Researchers measured UNiAl (P-62m, ZrNiAl type) and found that its magnetic order is antiferromagnetic.

When BaCoF4 (two-dimensional antiferromagnet) is measured, the magnetic order is antiferromagnetic.

Researchers measured DyNi2B2C (LuNi2B2C type) and found that its magnetic order is antiferromagnetic.

When Tl2CuF4 is measured, the magnetic order is ferromagnetic.

When Ni0.7Co0.3O is measured, the magnetic order is antiferromagnetic.

Researchers measured PrFeO3 (Pnma, G-type order of Fe moments, purely Gx) and found that its magnetic order is antiferromagnetic.

When CaCrO3 (Pnma, orthorhombic perovskite, C-type) is measured, the magnetic order is antiferromagnetic.

When BaFe2As2 (orthorhombic, spin density wave) is measured, the magnetic order is antiferromagnetic.

Researchers measured Mn3O4 (spinel, Yafet-Kittel type below 33 K) and found that its magnetic order is ferrimagnetic.

When Mn3Ge (non-collinear) is measured, the magnetic order is antiferromagnetic.

When (Lu0.8Ce0.2)2Fe17 is measured, the magnetic order is antiferromagnetic.

Researchers measured FeO (NaCl type, rhombohedrally distorted) and found that its magnetic order is antiferromagnetic.